Values from experiment

Measurements on As2Se3 (at 632 nm, along c) yield an extinction coefficient of 0.038. Measurements on Cr (film, at 582 nm) yield an extinction coefficient of 3.3. Measurements on PbSe (at 632 nm, 298 K) yield an extinction coefficient of 2.8. Measurements on CdSe (at 488 nm, along c) yield an extinction coefficient of 0.52. Measurements on Au (film, at 2.164 nm) yield an extinction coefficient of 0.0029. By experiment, one obtains for Si3N4 (amorphous, at 248 nm) an extinction coefficient of 0.0049. By experiment, one obtains for Cu (film, at 1000 nm) an extinction coefficient of 6.3. By experiment, one obtains for InAs (at 1550 nm) an extinction coefficient of 0.21. Measurements on Al (film, at 200 nm, evaporated) yield an extinction coefficient of 2.2. By experiment, one obtains for Ge (at 545 nm) an extinction coefficient of 2.1. By experiment, one obtains for Nb (at 10000 nm, crystalline bulk) an extinction coefficient of 39. Measurements on Ag (film, at 400 nm, evaporated mirror coating) yield an extinction coefficient of 1.9.